{"formula": "Cr (clean metal electrode)", "source": "measured", "work function [eV]": 4.5}
{"formula": "Ti (clean surface in vacuum)", "source": "measured", "work function [eV]": 4.33}
{"formula": "Sm2O3 (effective work function, 1700 K)", "source": "measured", "work function [eV]": 3.21}
{"formula": "Ti (polycrystal, Richardson value with fitted prefactor)", "source": "measured", "work function [eV]": 3.9}
{"formula": "UB4", "source": "measured", "work function [eV]": 3.4}
{"formula": "TaS2 ((001) face, 1T)", "source": "measured", "work function [eV]": 5.2}
{"formula": "Rb (approximate value)", "source": "measured", "work function [eV]": 2.1}
{"formula": "LaB6 ((110) face, clean, bulk B/La = 5.74, 298 K)", "source": "measured", "work function [eV]": 2.84}
{"formula": "Cr", "source": "measured", "work function [eV]": 4.5}
{"formula": "Hf (P63/mmc, hcp)", "source": "measured", "work function [eV]": 3.9}
{"formula": "Ir ((111) face, fcc)", "source": "measured", "work function [eV]": 5.76}
{"formula": "Ni ((111) face, from Richardson plot, 1250 to 1570 K)", "source": "measured", "work function [eV]": 5.22}
{"formula": "Bi0.98Ca0.02Fe0.95Mn0.05O3", "source": "measured", "work function [eV]": 4.82}
{"formula": "ThB6", "source": "measured", "work function [eV]": 2.92}
{"formula": "TiN (film, ion-plasma coating on steel, glow-discharge cleaned, 298 K)", "source": "measured", "work function [eV]": 3.82}
{"formula": "Ag ((100) face)", "source": "measured", "work function [eV]": 4.22}